In the laboratory, N2O (cP12) shows a unit cell of a = 5.66 Å.
According to lab measurements, LiMn2O4 (Fd-3m, spinel) has a unit cell of a = 8.245 Å.
In the laboratory, NaZn(H2O)2BP2O8(H2O) (hexagonal) shows a unit cell of a = 9.456 Å.
In the laboratory, GaN (P63mc, wurtzite) shows a unit cell of a = 3.186 Å, c = 5.176 Å.
In the laboratory, Nb0.324Ni0.191Al0.485 (P63/mmc, polycrystal, MgZn2-type Laves) shows a unit cell of a = 5.008 Å, c = 8.214 Å.
According to lab measurements, Cu2Te (γ (orthorhombic), phase stable 593-638 K) has a unit cell of a = 4.5 Å, b = 7.8 Å.
In the laboratory, Er5(BO3)2F9 (powder, Yb5(BO3)2F9 type) shows a unit cell of a = 20.33 Å, b = 6.106 Å, c = 8.255 Å.
According to lab measurements, Li4MoO5 (powder, α, cubic) has a unit cell of a = 4.14 Å.